Reported measurements

Experiment gives Cu2O (oxygen pressure 0.26 atm, for O, 1309 K) a diffusion coefficient of 1.9e-09 cm²/s. Experiment gives Si (amorphous, film, hydrogenated a-Si:H, glow discharge deposited, for O, 723 K) a diffusion coefficient of 6e-18 cm²/s. Experiment gives Pt (13.9 at% Cu initial concentration, for Cu, 1486 K) a diffusion coefficient of 1.4e-10 cm²/s. Experiments find that Lu (at 90% of melting temperature, for N) has a diffusion coefficient of 5.9e-06 cm²/s. Experiments find that Al (for Mg, 698 K) has a diffusion coefficient of 1.5e-10 cm²/s. Experiment gives Pb (chemical diffusion, 0-3 at.% In, for In, 525 K) a diffusion coefficient of 3.5e-11 cm²/s. Experiment gives La0.6Sr0.4Co0.8Fe0.2O3 (tracer diffusion, for O, 1073 K) a diffusion coefficient of 1e-07 cm²/s. Experiments find that Si (for Mn, 1373 K) has a diffusion coefficient of 3e-06 cm²/s. Experiment gives ZnO (ceramic, 0.3 at.% Co-doped, lattice diffusion, for O, 1330 K) a diffusion coefficient of 1.31e-14 cm²/s. Experiment gives La0.95Sr0.05MnO3 (tracer D*, 1 atm O2, for O, 1173 K) a diffusion coefficient of 2.44e-13 cm²/s. Experiment gives Fe (γ, below 0.08 at% N, for N, 1228 K) a diffusion coefficient of 1.9e-07 cm²/s. Experiment gives Si (for Ga, 1373 K) a diffusion coefficient of 3.8e-13 cm²/s. Experiments find that Si (for As, 1573 K) has a diffusion coefficient of 1.5e-12 cm²/s. Experiments find that SiO2 (amorphous, for H2, 1273 K) has a diffusion coefficient of 9e-06 cm²/s. Experiment gives Si (for B, 1373 K) a diffusion coefficient of 5e-13 cm²/s. Experiments find that TiS2 (Li intercalated between layers, LixTiS2 with 0<x<1, for Li, 298 K) has a diffusion coefficient of 5e-09 cm²/s. Experiment gives LaNi4.27Sn0.24 (electrochemical, for H) a diffusion coefficient of 6.75e-11 cm²/s. Experiment gives Be (volume diffusion, 125 h anneal, for C, 620 K) a diffusion coefficient of 2.6e-13 cm²/s. Experiments find that Ti0.901Mo0.099 (bcc, impurity diffusion, for Zr, 1473 K) has a diffusion coefficient of 6.08e-09 cm²/s. Experiment gives Pb (initial concentration 2 at% Bi, for Bi, 558 K) a diffusion coefficient of 4.4e-10 cm²/s. Experiment gives Hg0.8Cd0.2Te (near-surface, scraped or ion-bombarded samples, for Hg, 470 K) a diffusion coefficient of 3e-11 cm²/s. Experiments find that Fe (α, for C, 234 K) has a diffusion coefficient of 5.56e-21 cm²/s. Experiments find that LiAl (β, chemical diffusion coefficient, for Li, 297 K) has a diffusion coefficient of 7e-09 cm²/s. Experiments find that Ag (chemical diffusion, 22.55 at.% Zn alloy, for Zn, 923 K) has a diffusion coefficient of 3.5e-09 cm²/s.